{"formula": "KI (298 K)", "source": "lab-measured", "heat capacity [J/(mol K)]": 53}
{"formula": "Co (solid)", "source": "lab-measured", "heat capacity [J/(mol K)]": 25.2}